Experimental results

AgCl (migration enthalpy, for Ag) | lab-measured | vacancy migration energy 0.28 eV